Experiments find that CdS (along c) has a static permittivity of 10.3. Experiments find that HfS2 (P-3m1, CdI2 type, in the basal plane, 298 K) has a static permittivity of 20.5. Experiment gives C (Fd-3m, film, diamond, CVD polycrystalline, at 10 GHz) a static permittivity of 5.6. Experiment gives BaF2 (500 Hz to 100 GHz, 292 K) a static permittivity of 7.32. Experiments find that Al2O3 (ceramic, at 1 MHz, 99.5% Al2O3, 3.90 g/cm3) has a static permittivity of 9.8. Experiments find that Ti0.8Sn0.2Te3O8 (ceramic, at 4 GHz) has a static permittivity of 41. Experiments find that NaH3(SeO3)2 (eps11, approximate, at 200 kHz, 273 K) has a static permittivity of 75. Experiment gives SiO2 (α-quartz, along c) a static permittivity of 4.64. Experiment gives Ba4(La0.42Sm0.5Bi0.08)9.333Ti18O54 (ceramic, microwave frequency) a static permittivity of 95. Experiment gives Al2O3 (ceramic, 99 wt% Al2O3 ceramic) a static permittivity of 9.35. Experiment gives SrCO3 (at 200 kHz, 298 K) a static permittivity of 8.85. Experiment gives Bi5Ti3FeO15 (298 K) a static permittivity of 200. Experiments find that Ca(Tb0.5Nb0.5)O3 (ceramic, at microwave frequency) has a static permittivity of 27. Experiments find that BeO (ceramic, technical ceramic, at 48-62 Hz) has a static permittivity of 7. Experiment gives SrSO4 (celestite, at radio frequency, along a) a static permittivity of 7.6. Experiments find that Na0.5Bi0.5TiO3 (at 1 kHz) has a static permittivity of 700. Experiments find that BeO (ceramic, at 8.5 GHz, density 2.875 g/cm3) has a static permittivity of 6.62. Experiments find that Se (crystalline, extrapolated from optical measurements, in the basal plane) has a static permittivity of 7.4. Experiment gives SiO2 (amorphous, fused quartz, at 1 GHz) a static permittivity of 3.8. Experiments find that LiCl (low temperature) has a static permittivity of 10.92. Experiment gives Pb(Mg0.24Nb0.48Ti0.28)O3 (perovskite, eps11, constant stress, [011]-poled polydomain, perpendicular to poling, along axis 1, 298 K) a static permittivity of 4235. Experiments find that ZnSe (cubic (-43m)) has a static permittivity of 8.1. Experiments find that CdTe (at 10 kHz, 77 K) has a static permittivity of 9.65. Experiments find that Mg2Al4Si5O18 (ceramic, indialite/cordierite, microwave frequency, approximate, crystallized glass, mixed indialite and cordierite polymorphs) has a static permittivity of 4.7.